When C (Fd-3m, diamond, intrinsic) is measured, the hole mobility is 2000 cm²/(V s).